Reported measurements

- Th2Fe14B: Curie temperature (experimental) 481 K
- Co (approximate, rounded): Curie temperature (experimental) 1400 K
- ThFe3H1.7 (approximate hydrogen content): Curie temperature (experimental) 386 K
- Fe3C: Curie temperature (experimental) 488 K